Measured properties

In the laboratory, Tl (298 K) shows a Grüneisen parameter of 2.7.

According to lab measurements, Ge (235 K) has a Grüneisen parameter of 0.76.

In the laboratory, KNiF3 (Pm-3m, cubic perovskite, thermodynamic, from expansion, bulk modulus and heat capacity, 298 K) shows a Grüneisen parameter of 1.4.

According to lab measurements, C (hexagonal graphite, in the basal plane, 273 K) has a Grüneisen parameter of -1.

In the laboratory, Mg shows a Grüneisen parameter of 1.4.

According to lab measurements, Ag (polycrystal, lattice part, low-temperature limit) has a Grüneisen parameter of 2.2.

According to lab measurements, RbCl (Fm-3m, NaCl structure, low-temperature limit (T to 0 K)) has a Grüneisen parameter of 0.

According to lab measurements, BaF2 (Fm-3m, fluorite, 298 K) has a Grüneisen parameter of 1.8.

In the laboratory, MgO (Fm-3m, halite) shows a Grüneisen parameter of 1.4.

According to lab measurements, BaO (Fm-3m, rock salt, thermodynamic, from expansion, bulk modulus and heat capacity, 298 K) has a Grüneisen parameter of 1.3.

According to lab measurements, SmRu4P12 (Im-3, filled skutterudite) has a Grüneisen parameter of 3.3.

In the laboratory, CuCl (F-43m, zincblende, low-temperature limit) shows a Grüneisen parameter of -2.3.

According to lab measurements, Sn (at normal volume (V/V0 = 1)) has a Grüneisen parameter of 2.

According to lab measurements, W (Im-3m, bcc) has a Grüneisen parameter of 1.7.

According to lab measurements, Y3Al5O12 (bcc, high-temperature limit) has a Grüneisen parameter of 1.3.

According to lab measurements, CsI (Pm-3m, CsCl type, from expansion, bulk modulus and heat capacity, 286 K) has a Grüneisen parameter of 1.9.

In the laboratory, LiF shows a Grüneisen parameter of 1.7.

In the laboratory, NaBr (Fm-3m, NaCl structure, high-temperature limit) shows a Grüneisen parameter of 1.6.

According to lab measurements, RbI (Fm-3m, NaCl structure, high-temperature limit) has a Grüneisen parameter of 1.4.

In the laboratory, Cd (polycrystal, lattice part, low-temperature limit) shows a Grüneisen parameter of 2.

According to lab measurements, CsCl (Pm-3m, CsCl type, 298 K) has a Grüneisen parameter of 2.

According to lab measurements, Mg2SiO4 (γ (spinel), mean over range, from heat capacity, expansion, volume and bulk modulus, 350 to 700 K) has a Grüneisen parameter of 1.2.

In the laboratory, Al shows a Grüneisen parameter of 2.2.

In the laboratory, CsI (Pm-3m, CsCl structure, high-temperature limit) shows a Grüneisen parameter of 2.